SiC (P63mc, 4H, bulk) | experimental | electron mobility 720 cm²/(V s)
SnO2 (film, 4.6e+20 carriers per cm³, F-doped, spray-deposited, Hall) | experimental | electron mobility 28 cm²/(V s)
BaSnO3 (Nd-doped, flux-grown, Hall, 298 K) | experimental | electron mobility 174 cm²/(V s)
GaAs | experimental | electron mobility 5200 cm²/(V s)
Ga0.71In0.29P (1.7e+16 carriers per cm³, n-type, S-doped, Hall, 300 K) | experimental | electron mobility 300 cm²/(V s)
TiO2 (P42/mnm, rutile, Nb-doped, along c, Hall, 300 K) | experimental | electron mobility 1 cm²/(V s)
In0.7Ga0.3Sb (300 K) | experimental | electron mobility 35000 cm²/(V s)
InSb (F-43m, sphalerite, 298 K) | experimental | electron mobility 78000 cm²/(V s)